formula & method & bulk modulus [GPa] \\
\hline
Au (isothermal, 240 K) & experiment & 169.6 \\
Be (Reuss value from measured single-crystal elastic constants, 200 K) & experiment & 115.7 \\
CaO (isothermal, from adiabatic modulus, 900 K) & experiment & 98.4 \\
CaTe (Fm-3m, rocksalt) & experiment & 41.8 \\
KCl (Fm-3m, rocksalt, 293 K) & experiment & 17.4 \\
K0.8Na0.2AlSi3O8 (hollandite-II, isothermal, K' = 4, extrapolated to zero pressure from high-pressure phase) & experiment & 174 \\
Fe2SiO4 (Pnma, fayalite) & experiment & 134 \\
Mg1.75SiH0.5O4 (wadsleyite, hydrous; K0' fixed at 4) & experiment & 153 \\
SiO2 (trigonal, Reuss value derived from single-crystal elastic constants, 293 K) & experiment & 37.4 \\
KC60 (orthorhombic polymer) & experiment & 40 \\
Cu (Fm-3m, fcc) & experiment & 142 \\
NaI & experiment & 14.5 \\